Reported measurements

Researchers measured GaAs (typical value) and found that its band gap is 1.48 eV. Researchers measured CdF2 (approximate, undoped) and found that its band gap is 8.0 eV.